Measured properties

- KNiF3 (powder, 2p3/2, relative to vacuum, charging-corrected with C 1s = 290.0 eV, for K): core-level binding energy (measured) 297.7 eV
- K2SiF6 (2p3/2, charging-corrected, relative to vacuum, for K): core-level binding energy (measured) 298.8 eV
- NaH2PO4 (1s, for Na): core-level binding energy (measured) 1072 eV
- Ni (3p1/2,3/2 unresolved, for Ni): core-level binding energy (measured) 65.9 eV
- CoOOH (Co 3p (1/2, 3/2 unresolved), for Co): core-level binding energy (measured) 61.3 eV
- Ca2Mg5Si8O22(OH)2 (tremolite, 2p, for Si): core-level binding energy (measured) 102.7 eV
- (Ta2O5)0.85(TiO2)0.15 (film, 4d5/2, for Ta): core-level binding energy (measured) 230.4 eV
- C3N4 (powder, graphitic, 1s, N-C=N in CN heterocycle, adventitious C 1s at 284.8 eV, for C, 298 K): core-level binding energy (measured) 288.3 eV
- NiWO4 (Ni 2p3/2, main line, for Ni): core-level binding energy (measured) 857.5 eV
- CaCl2 (2p3/2, for Ca): core-level binding energy (measured) 348 eV
- Os (4f7/2, for Os): core-level binding energy (measured) 50.6 eV
- MoS2 (monolayer, 3d, undoped, for Mo, 298 K): core-level binding energy (measured) 229.6 eV